Experimental results

compound	quadrupole splitting (measured) [mm/s]
Ca0.5La0.5FeO2.618 (powder, perovskite, tetrahedral Fe3+, S=5/2, 44.1 T component, negative sign, for Fe)	0.42
FePd (P4/mmm, film, L1_0, magnetically split sextets, 4.5 nm epitaxial film on MgO(100), almost equiatomic, for Fe)	0.2
Ca3Fe2(SiO4)3 (andradite, octahedral site, for Fe, 298 K)	0.56
FeOOH (powder, lepidocrocite (γ), in mixture with green rust, for Fe, 298 K)	0.66
BaFe11.5Mn0.5O19 (powder, hexaferrite, 4f2 site, magnetic sextet, for Fe, 300 K)	0.17
KFeS2 (for Fe, 298 K)	0.5
BaFe2As2 (Fmmm, orthorhombic, magnetically ordered state, for Fe, 4.2 K)	0.04
Ca0.5La0.5FeO2.618 (powder, perovskite, Fe2+, S=1, tetrahedral or pyramidal, magnetically split, negative sign, for Fe)	1.48
Na2TeO3(H2O)5 (for Te, 78 K)	6.72
FeO(OH) (akaganéite, magnetically ordered, third of three sextets, for Fe, 4.2 K)	0.81
Ir(NH3)5Cl3 (for Ir)	2.06
FeCl2(H2O)2 (at low temperature, for Fe)	2.6
TeO2 (for Te)	6.63
RbFeBr3 (for Fe, 70 K)	1.58
Fe2O3 (R-3c, α, above Néel temperature, enriched to 60% 57Fe, for Fe, 1050 K)	0.49
LiFeSnO4 (P63mc, powder, low-temperature hexagonal form, for Fe, 295 K)	0.756
Fe2(MoO4)3 (P21/c, monoclinic, for Fe, 298 K)	0.18
FeOOH (akaganeite (β), for Fe, 298 K)	0.55
Mg2.2Fe2.3Mn0.1Si2.9Al2.4(OH)7.9O10 (chlorite, octahedral Fe2+, area fraction 0.21, for Fe, 298 K)	2.38
Pr2Fe14B (16k1 site, for Fe, 298 K)	0.36
Sm5Fe2B6 (Fe2 on R site, for Fe, 80 K)	0.52
Fe3.15Ni17.85Sn2B6 (polycrystal, τ, site I, for Fe, 300 K)	0.23
FeF2 (at low temperature, for Fe)	2.9
ZnFe2O4 (octahedral Fe3+, for Fe)	0.48
FeOCl (Pmmn, for Fe)	0.916
Li7Sn2 (4i site, for Sn, 298 K)	0.28
Fe63Al21Si16 (powder, partially ordered B2, unresolved doublet; ball milled 96 h, annealed 15 min at 1000 K, for Fe)	0.24
ZnAl2Te4 (for Te)	6.4
Ru(NH3)5N2Cl2 (for Ru)	0.22
Gd3Fe28.0Cr1.0 (Fe site group 4 of 4, for Fe, 4.2 K)	0.2
KSn2F5 (for Sn, 80 K)	1.96
YSr2Cu2.78Fe0.01(PO4)0.21O7 (Pmmm, polycrystal, species A, fourfold planar Cu(1) site, for Fe, 298 K)	2.01